Reported measurements

| formula | activation energy of diffusion [kcal/mol], measured |
|---|---|
| Zr0.985Mn0.015 (polycrystal, for Zr, 1173 to 1473 K) | 29 |
| Ni (interdiffusion, dilute Cu limit, for Cu, 1038 to 1339 K) | 62 |